Task: give the experimental result for InSb (for Sn, 570 to 770 K).
Answer: activation energy of diffusion 63 kJ/mol

Task: give the experimental result for Fe0.946Cr0.054 (for Fe, 953 to 1093 K).
Answer: activation energy of diffusion 250 kJ/mol

Task: give the experimental result for Cu0.612Ni0.282Zn0.106 (polycrystal, for Zn, 1128 to 1313 K).
Answer: activation energy of diffusion 220 kJ/mol

Q: What activation energy of diffusion has been measured for V (polycrystal, for Ta, 1373 to 2073 K)?
A: 301 kJ/mol.

Q: What activation energy of diffusion has been measured for Pr (polycrystal, β, for Ho, 1085 to 1180 K)?
A: 110 kJ/mol.

Q: What activation energy of diffusion has been measured for Ti0.75V0.25 (polycrystal, for U, 1173 to 1673 K)?
A: 178 kJ/mol.

Task: give the experimental result for Fe0.9044Ni0.0956 (polycrystal, for Ni, 1193 to 1513 K).
Answer: activation energy of diffusion 243 kJ/mol

Task: give the experimental result for Cu9Al4 (film, γ2, from interdiffusion in Cu-Al thin-film double layers, for Cu, 433 to 523 K).
Answer: activation energy of diffusion 125 kJ/mol

Task: give the experimental result for Co0.211Ni0.789 (polycrystal, contains 0.1-0.2 Mg, for Co, 1433 to 1683 K).
Answer: activation energy of diffusion 256 kJ/mol

Task: give the experimental result for Li (polycrystal, for Ag, 323 to 423 K).
Answer: activation energy of diffusion 54 kJ/mol

Q: What activation energy of diffusion has been measured for Pu (Im-3m, ε, bcc, for Pu)?
A: 66 kJ/mol.

Task: give the experimental result for Fe (Im-3m, polycrystal, δ, for Co, 1702 to 1794 K).
Answer: activation energy of diffusion 257 kJ/mol

Task: give the experimental result for Mg (for Ag, along c, 752 to 913 K).
Answer: activation energy of diffusion 133 kJ/mol

Q: What activation energy of diffusion has been measured for Cu (polycrystal, for Nb, 1080 to 1179 K)?
A: 252 kJ/mol.

Q: What activation energy of diffusion has been measured for Pr (polycrystal, β, for Ag, 1085 to 1195 K)?
A: 90 kJ/mol.

Q: What activation energy of diffusion has been measured for SF6 (bcc, apparent NMR value, molecular self-diffusion, plastic phase, for SF6)?
A: 38 kJ/mol.

Task: give the experimental result for SiO2 (amorphous, for Ar).
Answer: activation energy of diffusion 105 kJ/mol

Task: give the experimental result for Fe (for Au, 1073 to 1173 K).
Answer: activation energy of diffusion 261 kJ/mol

Task: give the experimental result for Zr (polycrystal, for Zr, 1218 to 1518 K).
Answer: activation energy of diffusion 145 kJ/mol

Task: give the experimental result for Co0.0003Ni0.9997 (polycrystal, contains 0.1-0.2 Mg, for Ni, 1423 to 1663 K).
Answer: activation energy of diffusion 276 kJ/mol

Task: give the experimental result for NaCl (for Na, 860 to 1070 K).
Answer: activation energy of diffusion 196 kJ/mol

Task: give the experimental result for Fe (Fm-3m, austenite (fcc), for N).
Answer: activation energy of diffusion 169 kJ/mol

Q: What activation energy of diffusion has been measured for Co (polycrystal, paramagnetic range, for Ni, 1465 to 1570 K)?
A: 252 kJ/mol.

Task: give the experimental result for Al2O3 (polycrystal, for Pm, 1473 to 1773 K).
Answer: activation energy of diffusion 474 kJ/mol

Q: What activation energy of diffusion has been measured for Ag2Hg3 (volume diffusion, for Hg, 323 to 375 K)?
A: 30 kJ/mol.

Task: give the experimental result for SiO2 (β-quartz, nominally dry, for O).
Answer: activation energy of diffusion 159 kJ/mol

Q: What activation energy of diffusion has been measured for La0.5Sr0.5FeO3 (chemical diffusion, oxygen-deficient (3-x), for O)?
A: 119 kJ/mol.

Task: give the experimental result for Nb2O5 (for O, 1143 to 1273 K).
Answer: activation energy of diffusion 179 kJ/mol

Task: give the experimental result for Fe0.996Mo0.004 (for Mo, 1023 to 1148 K).
Answer: activation energy of diffusion 314 kJ/mol

Task: give the experimental result for Co0.938Ni0.062 (polycrystal, contains 0.1-0.2 Mg, for Ni, 1483 to 1643 K).
Answer: activation energy of diffusion 302 kJ/mol

Task: give the experimental result for Ta2O5 (for O, 1173 to 1273 K).
Answer: activation energy of diffusion 180 kJ/mol

Task: give the experimental result for Fe (for Co, 1081 to 1157 K).
Answer: activation energy of diffusion 257 kJ/mol